Reported measurements

Measurements on AlF3(H2O)3 (298 K) yield a standard entropy of 209 J/(mol K).
By experiment, one obtains for MoO2 (298 K) a standard entropy of 50 J/(mol K).
Measurements on C (P63/mmc, graphite, 298 K) yield a standard entropy of 5.742 J/(mol K).
By experiment, one obtains for Np a standard entropy of 50.5 J/(mol K).
By experiment, one obtains for S (orthorhombic, 298.15 K) a standard entropy of 32.1 J/(mol K).
By experiment, one obtains for MoO2 (298 K) a standard entropy of 46.46 J/(mol K).
By experiment, one obtains for S (orthorhombic, 298 K) a standard entropy of 32.056 J/(mol K).
Measurements on PbO (litharge, 298 K) yield a standard entropy of 67 J/(mol K).
Measurements on Mn3O4 (α, 298 K) yield a standard entropy of 154 J/(mol K).
By experiment, one obtains for Fe2Si2O6 (Pbca, ferrosilite, 298 K) a standard entropy of 191.8 J/(mol K).
Measurements on FeS (P-62c, troilite, 298.15 K) yield a standard entropy of 60.321 J/(mol K).
Measurements on TeO3 (298 K) yield a standard entropy of 63.48 J/(mol K).
Measurements on PbSeO3 (298.15 K) yield a standard entropy of 166.09 J/(mol K).
Measurements on S (rhombic, 298.15 K) yield a standard entropy of 31.82 J/(mol K).
Measurements on CuF2 (monoclinic, 298 K) yield a standard entropy of 77.4 J/(mol K).
By experiment, one obtains for AgTlSe (298 K) a standard entropy of 176.9 J/(mol K).
By experiment, one obtains for Sb2O3 (valentinite, 298.15 K) a standard entropy of 123 J/(mol K).
By experiment, one obtains for U3O8 (orthorhombic, 298 K) a standard entropy of 282 J/(mol K).
By experiment, one obtains for InBr (Cmcm, 298 K) a standard entropy of 113 J/(mol K).
Measurements on Ta (Im-3m, bcc, 298 K) yield a standard entropy of 41.5 J/(mol K).
By experiment, one obtains for Ho (P63/mmc, hcp, 298 K) a standard entropy of 75.3 J/(mol K).
By experiment, one obtains for SiO2 (tridymite, 298 K) a standard entropy of 45.116 J/(mol K).
Measurements on V2O4 (298.15 K) yield a standard entropy of 102.93 J/(mol K).
Measurements on BaBr2 (orthorhombic) yield a standard entropy of 149 J/(mol K).